Reported measurements

Task: give the experimental result for Fe2RhS4 (spinel).
Answer: magnetic order ferrimagnetic

Task: give the experimental result for AgCrS2.
Answer: magnetic order antiferromagnetic

Q: What magnetic order has been measured for MnAs0.7Sb0.3 (P63/mmc, NiAs type)?
A: ferromagnetic.

Q: What magnetic order has been measured for Sr0.94Ir0.77O2.68 (orthorhombic perovskite)?
A: antiferromagnetic.